Reported measurements

formula, source, bulk plasmon energy [eV]
Si (peak of loss function from dielectric function), lab-measured, 16.7
"TiTe2 (all 16 valence electrons, q parallel to c, along c)", lab-measured, 17.2
In2O3 (loss from In 3d5/2 line), lab-measured, 18.5
Ag, lab-measured, 3.9
"C (P63/mmc, lonsdaleite)", lab-measured, 32.4
"SiN0.87 (amorphous, film, hydrogenated a-SiNx:H, about 2.5e22 H per cm3)", lab-measured, 20.57
"SiN0.36 (amorphous, film, hydrogenated a-SiNx:H, about 2.4e22 H per cm3)", lab-measured, 19.02
InSb (crystalline), lab-measured, 13
Be, lab-measured, 19.2
InN (loss from In 3d5/2 line), lab-measured, 15.5
Sb, lab-measured, 16
"Ag (second loss peak, free-electron-like plasmon shifted by interband transitions)", lab-measured, 7.5
Si (amorphous), lab-measured, 16.1
InSb, lab-measured, 13.4
Ti, lab-measured, 17.2
K, lab-measured, 3.7
"Ge (amorphous, film, evaporated at room temperature)", lab-measured, 15.9
"GaN (film, approximate, raw spectrum, layer in InAlN/GaN multilayer)", lab-measured, 19